Experiments find that Cr (standard enthalpy of atomization, not 0 K) has a cohesive energy of 397 kJ/mol.
Experiment gives Sr (enthalpy of formation of monatomic gas at 298 K, 298 K) a cohesive energy of 160.7 kJ/mol.
Experiment gives Au (standard enthalpy of atomization, 298 K) a cohesive energy of 366 kJ/mol.
Experiments find that Ir (enthalpy of atomization at room temperature, 298 K) has a cohesive energy of 671 kJ/mol.
Experiment gives In (enthalpy of formation of monatomic gas at 298 K, 298 K) a cohesive energy of 238.1 kJ/mol.
Experiments find that Gd (sublimation enthalpy to monatomic gas at 298 K, 298 K) has a cohesive energy of 397.5 kJ/mol.
Experiments find that MgCO3 (standard enthalpy of atomisation) has a cohesive energy of 2725 kJ/mol.
Experiments find that Ba (atomisation enthalpy at 298.15 K, 298.15 K) has a cohesive energy of 180 kJ/mol.
Experiment gives Mo (enthalpy of atomization) a cohesive energy of 659 kJ/mol.
Experiments find that Eu (sublimation enthalpy to monatomic gas at 298 K, 298 K) has a cohesive energy of 175.3 kJ/mol.
Experiment gives In (sublimation enthalpy to monatomic gas at 298 K, 298 K) a cohesive energy of 243.3 kJ/mol.
Experiments find that Sr (standard enthalpy of atomisation, not 0 K energy) has a cohesive energy of 163.6 kJ/mol.
Experiments find that Ni (enthalpy of sublimation at 25 C, 298 K) has a cohesive energy of 425 kJ/mol.
Experiments find that Li (enthalpy of atomisation at 298 K, from standard state, 298 K) has a cohesive energy of 161.5 kJ/mol.
Experiment gives Al (standard enthalpy of atomization) a cohesive energy of 326 kJ/mol.
Experiment gives Co (standard enthalpy of atomisation from the element's standard state, not 0 K energy) a cohesive energy of 426.5 kJ/mol.
Experiment gives Mn (heat of atomization) a cohesive energy of 280.7 kJ/mol.
Experiments find that Ce (enthalpy of atomisation at 298.15 K, 298.15 K) has a cohesive energy of 423 kJ/mol.
Experiments find that Cr (enthalpy of atomization at constant pressure, rounded to 2 significant figures) has a cohesive energy of 400 kJ/mol.
Experiment gives B (heat of atomization at 25 C, 298 K) a cohesive energy of 560 kJ/mol.
Experiments find that Rb (Im-3m, bcc, standard enthalpy of atomization, 298 K) has a cohesive energy of 82 kJ/mol.
Experiments find that Sc (heat of sublimation at 298 K, 298 K) has a cohesive energy of 377.8 kJ/mol.
Experiment gives Ho (atomisation enthalpy at 298 K, 298 K) a cohesive energy of 300.8 kJ/mol.
Experiment gives Ru (standard enthalpy of atomization, 298 K) a cohesive energy of 640 kJ/mol.
Experiments find that Al (atomisation enthalpy at 298.15 K, 298 K) has a cohesive energy of 326.4 kJ/mol.
Experiment gives Sb (enthalpy of atomisation of the solid metal) a cohesive energy of 259 kJ/mol.
Experiments find that K (standard enthalpy of vaporization to monatomic gas at 298 K, 298 K) has a cohesive energy of 89 kJ/mol.
Experiment gives Nb (standard enthalpy of atomization, 298 K) a cohesive energy of 721 kJ/mol.
Experiments find that V (standard enthalpy of atomisation) has a cohesive energy of 516 kJ/mol.
Experiments find that Ti (P63/mmc, α, A3 (hcp), enthalpy of sublimation at 298 K, 298 K) has a cohesive energy of 469.9 kJ/mol.
Experiments find that SrO has a cohesive energy of 1002 kJ/mol.
Experiment gives Fe (atomisation enthalpy at 298 K, from standard state, 298 K) a cohesive energy of 415.5 kJ/mol.